Experimental results

U (293 K) | measured | resistivity 32 μΩ cm
Cu0.951Zn0.049 (polycrystal, 400 K) | measured | resistivity 3.7 μΩ cm
HfC (NaCl type, 298 K) | measured | resistivity 37 μΩ cm
Fe (ideal resistivity, 77 K) | measured | resistivity 0.57 μΩ cm
V2O3 (R-3c, corundum, metallic phase, along c, 273 K) | measured | resistivity 560 μΩ cm
Cu0.017Pd0.983 (273 K) | measured | resistivity 12 μΩ cm
W (listed as dc conductivity, 298 K) | measured | resistivity 5.5 μΩ cm
U (ideal, residual resistivity subtracted, 80 K) | measured | resistivity 7.4 μΩ cm
Al (373 K) | measured | resistivity 3.9 μΩ cm
Cu0.1403Au0.8597 (400 K) | measured | resistivity 8.3 μΩ cm
Mo (373 K) | measured | resistivity 7.6 μΩ cm
Be (ideal part, residual resistivity excluded; mean over directions, 273 K) | measured | resistivity 2.8 μΩ cm
NdNiO3 (film, 20 nm film on LSAT, 299 K) | measured | resistivity 277 μΩ cm
Ti0.8508Mo0.1492 (β, quenched from 1000 C, 298 K) | measured | resistivity 120 μΩ cm
Mg3Bi2 (printed as conductivity, nominal 40.0 at% Bi, 623 K) | measured | resistivity 450 μΩ cm
Ag (99.999% pure or purer, bulk, 500 K) | measured | resistivity 2.9 μΩ cm
Mg (P63/mmc, hcp, along c, 298 K) | measured | resistivity 3.5 μΩ cm
Cu (electrical conductivity) | measured | resistivity 1.7 μΩ cm
Pt (heading says room temperature, text says near 0 C) | measured | resistivity 9.8 μΩ cm
NbC0.975 (porous sample, corrected for porosity, 77 K) | measured | resistivity 16 μΩ cm
Ga (273 K) | measured | resistivity 14 μΩ cm
La1.94Sr0.06CuO4 (film, epitaxial on SrTiO3, in the basal plane, 300 K) | measured | resistivity 700 μΩ cm
Pd76Cu7Si17 (amorphous, film) | measured | resistivity 62 μΩ cm
W2B5 | measured | resistivity 50 μΩ cm
Al (cast, 293 K) | measured | resistivity 2.6 μΩ cm
Li (300 K) | measured | resistivity 9.6 μΩ cm
TiC (face centered cubic, 1273 K) | measured | resistivity 125 μΩ cm
Fe0.717Al0.283 | measured | resistivity 140 μΩ cm
Pd (298 K) | measured | resistivity 11 μΩ cm
Mo (conductivity, phonon-limited (ideal) part, 300 K) | measured | resistivity 5.3 μΩ cm
Eu (Im-3m, bcc, 295 K) | measured | resistivity 91 μΩ cm
Mo (773 K) | measured | resistivity 18 μΩ cm